Q: What effective paramagnetic moment has been measured for Pb0.98Mn0.02Te (Fm-3m, NaCl type, Curie-Weiss fit 300-650 K, for Mn)?
A: 5.1 μB.

Task: give the experimental result for K2OsBr6 (for Os, 300 K).
Answer: effective paramagnetic moment 1.21 μB